Measured properties

- MnSiN2 (Pna21, β-NaFeO2 type, mean of 4, for Mn-N): bond length (measured) 2.115 Å
- Co81P19 (amorphous, mean pair distance in metallic glass, for Co-Co): bond length (measured) 2.54 Å
- YbFe2O4 (R-3m, YbFe2O4 type, for Yb-O): bond length (measured) 2.241 Å
- URe2 (low-temperature orthorhombic, oC24, for U-Re): bond length (measured) 3.055 Å
- Sb2O3 (orthorhombic, shortest Sb(III)-O distance, for Sb-O): bond length (measured) 1.977 Å
- PbF2 (for Pb-F): bond length (measured) 2.41 Å
- CaNi(CN)4(H2O)5 (C3-N3, within cyanide, for C-N): bond length (measured) 1.152 Å
- Pb5Sb8S17 (plagionite, shortest bond, first Sb site, for Sb-S): bond length (measured) 2.47 Å